Laboratory data

formula	Pockels coefficient (experimental) [pm/V]
LiNbO3 (at 633 nm, r22 clamped, absolute value, congruent, doped 1 mol% ZrO2, 298 K)	3.5
Li2B4O7 (r33)	2.55